compound & method & saturation moment per atom [μB] \\
\hline
NiFeAlO4 (slowly cooled from 1400 C) & experiment & 0.0814 \\
PdFe (extrapolated to 0 K and infinite field, 0 K) & experiment & 1.6 \\
K5V3F14 (chiolite type) & experiment & 0.0977 \\
Tb1.98Y1.02Fe5O12 (garnet, spontaneous, extrapolated to zero field, along [111], 4.2 K) & experiment & 0.4442 \\
FeCr2O4 (measured at 10 kOe, 4.2 K) & experiment & 0.12 \\
Fe (Im-3m, α, bcc) & experiment & 2.216 \\
PrNi3 & experiment & 0.393 \\
PtCo (disordered fcc, disordered alloy, average moment, 298 K) & experiment & 1.04 \\
CuMg0.5Mn1.5O4 (spinel, treated at 900 C in O2, cooled very slowly, 4.2 K) & experiment & 0.489 \\
NiFe1.55Al0.45O4 (Fd-3m, spinel, slowly cooled, 0 K) & experiment & 0.0871 \\
Co0.779Cr0.221 (extrapolated to 0 K from magnetisation) & experiment & 0.24 \\
HoFe10Mo2 (I4/mmm, ThMn12 type, 4.2 K) & experiment & 0.269 \\
PuAs & experiment & 0.335 \\
Gd3Fe4.75Zn0.25O11.75F0.25 (Ia-3d, garnet) & experiment & 0.845 \\
Er (observed saturation moment) & experiment & 9 \\
Ba2Mg2Fe12O22 (Y-type hexaferrite) & experiment & 0.182 \\
MnP (Pnma, B31, 2S per Mn from saturation magnetization) & experiment & 0.6 \\
Tb0.6Gd0.4Al2 (4.2 K) & experiment & 2.62 \\
Lu2Fe14B (at 14 T, 4.2 K) & experiment & 1.66 \\
BaZnFe17O27 (W-type hexagonal ferrite, 0 K) & experiment & 0.667 \\
Mg1.6Fe1.1Sb0.3O4 (Fd-3m, polycrystal, spinel) & experiment & 0.17 \\
LuFe4B (in 1 T, 5 K) & experiment & 1 \\
MnAs (P63/mmc, NiAs type, 0 K) & experiment & 1.7 \\
NiFe1.5Sc0.5O4 & experiment & 0.1 \\
Gd5Pd2 & experiment & 4.93 \\
CeSi1.70 (I41/amd, α-ThSi2 type, approximate, per Ce atom) & experiment & 0.11 \\
Fe0.322Cr0.678 & experiment & 0.53 \\
Fe2O3 (γ, spinel) & experiment & 0.46 \\
CuCr2Se4 (Fd-3m, normal spinel) & experiment & 0.706 \\
LaMn2Ge2 (0 K) & experiment & 0.62 \\
Fe0.40Ni0.40B0.20 (amorphous) & experiment & 0.9 \\
NdN (Fm-3m, NaCl type, 0 K) & experiment & 1.55 \\